Values from experiment

composition, source, ordered moment [μB]
"SnNMn3 (T1 tetragonal (c/a > 1), Mn(III) site, approximate, preliminary data, for Mn)", measured, 3.5